Experimental results

As measured, InSb (photothreshold) is found to have an ionisation energy of 4.77 eV.
As measured, C (Fd-3m, diamond, photoelectric threshold, type IIb) is found to have an ionisation energy of 6.02 eV.
BaS (cubic, 298 K) was studied experimentally, and its ionisation energy equals 4.9 eV.
As measured, GaP is found to have an ionisation energy of 5.86 eV.